Experimental results

composition & method & density [g/cm³] \\
\hline
NaHSO4 (P-1, triclinic) & experiment & 2.435 \\
V3Si (298 K) & experiment & 5.7 \\